By experiment, one obtains for EuB6 (3e+19 carriers per cm³, Hall, 290 K) an electron mobility of 100 cm²/(V s).
Measurements on InAs (film, 3.4 um MOCVD film with surface electron accumulation, 300 K) yield an electron mobility of 21000 cm²/(V s).
Measurements on C (diamond, bulk, 300 K) yield an electron mobility of 1800 cm²/(V s).
Measurements on BaSnO3 (perovskite, La-doped) yield an electron mobility of 320 cm²/(V s).
By experiment, one obtains for In0.498Ga0.502P (film, epitaxial, lattice matched to GaAs, Hall, 300 K) an electron mobility of 3220 cm²/(V s).
By experiment, one obtains for In2O3 (film, 7.8e+20 carriers per cm³, Sn-doped, ALD film) an electron mobility of 34 cm²/(V s).
By experiment, one obtains for In2O3 (film, 9.2e+20 carriers per cm³, Sn-doped (ITO), sputtered at 10 mTorr) an electron mobility of 40 cm²/(V s).
Measurements on GaP (1e+18 carriers per cm³, approximate value, 300 K) yield an electron mobility of 100 cm²/(V s).